Pd₅Te
Gap: 0 eV

cadmium telluromolybdate
Gap: 3.59 eV